Task: give the experimental result for LiAlSi2O6 (spodumene, natural gem, specific gravity).
Answer: density 3.2 g/cm³

Task: give the experimental result for Mg3P2 (Ia-3, D5_3 type).
Answer: density 2.055 g/cm³

Task: give the experimental result for CoAl2O4 (cubic).
Answer: density 4.37 g/cm³

Q: What density has been measured for SiO2 (β-quartz (low-temperature form, trigonal), 293 K)?
A: 2.65 g/cm³.

Q: What density has been measured for NpSi2?
A: 9.027 g/cm³.

Task: give the experimental result for PbBr2 (Pnma).
Answer: density 6.66 g/cm³

Q: What density has been measured for NaH2AsO4(H2O)2 (orthorhombic)?
A: 2.309 g/cm³.

Task: give the experimental result for Ni0.9495Mo0.0505 (293 K).
Answer: density 9.08 g/cm³

Q: What density has been measured for PbFe6(SO4)4(OH)12 (plumbojarosite)?
A: 3.67 g/cm³.

Task: give the experimental result for SrO (298 K).
Answer: density 5.009 g/cm³

Task: give the experimental result for MgSiO3 (Pbcn, protoenstatite, theoretical density from lattice parameters).
Answer: density 3.1 g/cm³

Task: give the experimental result for LaCl3(H2O)7.
Answer: density 2.219 g/cm³

Q: What density has been measured for MnTa2O6 (Pbcn, columbite)?
A: 8.02 g/cm³.

Q: What density has been measured for CaMg(CO3)2 (R-3, dolomite, specific gravity of natural mineral)?
A: 2.85 g/cm³.

Task: give the experimental result for KCl (80 K).
Answer: density 2.0253 g/cm³

Q: What density has been measured for SrLaGa3O7 (approximate, pink Er-doped crystal, 298 K)?
A: 5.25 g/cm³.

Task: give the experimental result for Cs2MnP2O7 (Pnma, calculated from X-ray cell).
Answer: density 3.775 g/cm³

Task: give the experimental result for K2MnGe2Se6 (tetragonal, calculated from X-ray cell).
Answer: density 4.002 g/cm³

Q: What density has been measured for SiC (film)?
A: 3.216 g/cm³.

Task: give the experimental result for BaSO4 (barite, 298 K).
Answer: density 4.45 g/cm³

Task: give the experimental result for Ca3Al2(SiO4)3 (Ia-3d, grossular garnet, 300 K).
Answer: density 3.597 g/cm³

Q: What density has been measured for Ba(Yb0.5Ta0.5)O3 (perovskite-type)?
A: 8.147 g/cm³.

Q: What density has been measured for UN (fcc)?
A: 14.32 g/cm³.

Q: What density has been measured for GdS (cubic)?
A: 7.26 g/cm³.